Some typical values of the bandgap are 1.8 eV for Tl3SbS3, 0.6 eV for AgTlTe2, 0.17 eV for Tl2GeTe5, 1.39 eV for CdTl2SnSe4, 1.86 eV for thallium selenide iodide and 1.4 eV for TlS2.